YZn
Gap: 0 eV

YMo6S8
Gap: 0 eV